As measured, La0.6Sr0.4Co0.8Cu0.2O3 (perovskite, oxygen-deficient (O3-delta), migration enthalpy, for O) is found to have an activation energy of ionic conduction of 1.04 eV.

As measured, NaBr (883 to 1003 K) is found to have an activation energy of ionic conduction of 1.64 eV.

As measured, AgCl (cation vacancy contribution, from sigma times T, for Ag, 323 to 523 K) is found to have an activation energy of ionic conduction of 0.97 eV.

Ce0.82Dy0.155Sr0.025O2 (ceramic, total conductivity, oxygen-deficient O2-delta, sintered at 1200 C, for O) was studied experimentally, and its activation energy of ionic conduction equals 0.73 eV.

As measured, KCl (Fm-3m, NaCl structure, 643 to 1013 K) is found to have an activation energy of ionic conduction of 2.05 eV.

AgAl11O17 (β-alumina, 2-D conductivity, for Ag) was studied experimentally, and its activation energy of ionic conduction equals 0.17 eV.

As measured, KCl (613 to 913 K) is found to have an activation energy of ionic conduction of 1.9 eV.

As measured, NaI (polycrystal, from fit of sigma, 623 to 873 K) is found to have an activation energy of ionic conduction of 1.23 eV.

Zr0.88Ca0.12O1.88 (cubic fluorite, extrinsic, below 1350 C, for O) was studied experimentally, and its activation energy of ionic conduction equals 1.1 eV.

(Sm2O3)0.1(ZrO2)0.9 (for O) was studied experimentally, and its activation energy of ionic conduction equals 0.95 eV.

LiCl (intrinsic, high-temperature range, 673 to 823 K) was studied experimentally, and its activation energy of ionic conduction equals 1.415 eV.

NaNO2 (along c, 403 to 433 K) was studied experimentally, and its activation energy of ionic conduction equals 1.85 eV.

CuCrSe2 (superionic phase above 463 K, disordered Cu sublattice, for Cu) was studied experimentally, and its activation energy of ionic conduction equals 0.24 eV.

As measured, NaCl (vacancy migration plus formation part, for Na) is found to have an activation energy of ionic conduction of 1.8 eV.

AgBr (interstitial contribution, from sigma times T, for Ag, 293 to 453 K) was studied experimentally, and its activation energy of ionic conduction equals 0.68 eV.

Li6.5La3Nb1.25Y0.75O12 (Ia-3d, garnet, for Li, 298 to 598 K) was studied experimentally, and its activation energy of ionic conduction equals 0.36 eV.

As measured, LiZr2(PO4)3 (α, above the α' to α transition, for Li) is found to have an activation energy of ionic conduction of 0.39 eV.

Li2.25C0.75B0.25O3 (polycrystal, for Li, 343 to 503 K) was studied experimentally, and its activation energy of ionic conduction equals 0.54 eV.

Pb0.75Sb0.25F2.25 (for F) was studied experimentally, and its activation energy of ionic conduction equals 0.34 eV.

As measured, FeH(SO4)2(H2O)4 (I, for H) is found to have an activation energy of ionic conduction of 0.19 eV.

As measured, CaF2 (for F) is found to have an activation energy of ionic conduction of 1 eV.

As measured, (ZrO2)0.92(Yb2O3)0.08 (total conductivity in air, for O, 1073 to 1573 K) is found to have an activation energy of ionic conduction of 0.74 eV.

As measured, La0.55Li0.36Ti0.995Al0.005O3 (Pm-3m, perovskite, for Li, 298 to 373 K) is found to have an activation energy of ionic conduction of 0.28 eV.

As measured, (Na2O)1.4(Al2O3)11 (beta alumina, from log(sigma T) vs 1/T, for Na) is found to have an activation energy of ionic conduction of 0.2 eV.